Ti0.31Cr0.49V0.20 (powder, bcc) was studied experimentally, and its unit cell equals a = 3.049 Å. Nb3Sn (Pm-3n, Cr3Si type (cP8), Nb-rich side) was studied experimentally, and its unit cell equals a = 5.28 Å. ZrSiTe (tetragonal) was studied experimentally, and its unit cell equals c = 9.499 Å. Cu2CdSiSe4 (orthorhombic, low-temperature modification) was studied experimentally, and its unit cell equals b = 6.824 Å. La0.85Ba0.15Fe0.1Mn0.9O3 (R-3c, powder, rhombohedral perovskite) was studied experimentally, and its unit cell equals a = 5.556 Å, c = 13.465 Å. As measured, La0.77B6 (metal-deficient limit of homogeneity range) is found to have a unit cell of a = 4.156 Å. Fe3O4 (magnetite, inverse spinel) was studied experimentally, and its unit cell equals a = 8.395 Å. Cu3BiS3 (high wittichenite, 623 K) was studied experimentally, and its unit cell equals a = 7.66 Å, b = 10.5 Å, c = 6.71 Å. MnO (rock-salt, doubled magnetic cell, 32 formula units, 80 K) was studied experimentally, and its unit cell equals a = 8.85 Å. Nb2C (α, orthorhombic) was studied experimentally, and its unit cell equals c = 3.09 Å. NaLiZnS2 was studied experimentally, and its unit cell equals a = 3.971 Å, c = 6.719 Å. Ti2Cu (I4/mmm, MoSi2 type) was studied experimentally, and its unit cell equals a = 2.944 Å. TiPd (orthorhombic B19 (AuCd type)) was studied experimentally, and its unit cell equals a = 4.56 Å. As measured, NbS2Cl2 (NbS2Cl2 type, monoclinic, F2/m setting, Z = 8) is found to have a unit cell of b = 11.09 Å. (Bi0.35Na0.35)0.98Ba0.02Sr0.3TiO3 (powder, perovskite, hexagonal axes, calcined at 800 C) was studied experimentally, and its unit cell equals a = 5.51 Å, c = 13.54 Å. Cu2Al3.6 (θ′ (tetragonal), metastable precipitate in aged Al-Cu alloy) was studied experimentally, and its unit cell equals a = 4.04 Å, c = 5.8 Å. As measured, Sn0.56Sb0.44 (rhombohedrally distorted NaCl type) is found to have a unit cell of a = 4.32 Å, c = 10.6 Å. As measured, GaNi (Pm-3m) is found to have a unit cell of a = 2.896 Å. PbIn2 (I4/mmm, A6, disordered, face-centred tetragonal cell) was studied experimentally, and its unit cell equals a = 4.85 Å, c = 4.51 Å. Ca5(PO4)3(OH) (hydroxyapatite, synthetic) was studied experimentally, and its unit cell equals a = 9.414 Å, c = 6.873 Å. In0.53Ga0.47As (F-43m, zinc blende, on InP) was studied experimentally, and its unit cell equals a = 5.869 Å. KMn2(CrO4)2(OH)(H2O) (natrochalcite type) was studied experimentally, and its unit cell equals a = 9.35 Å, b = 6.56 Å, c = 7.77 Å. Ca3Li0.275Nb1.775Ga2.95O12 (Ia-3d, garnet, composition is that of the melt) was studied experimentally, and its unit cell equals a = 12.54 Å. As measured, K2TaF7 (orthorhombic cell) is found to have a unit cell of a = 5.85 Å, b = 12.67 Å.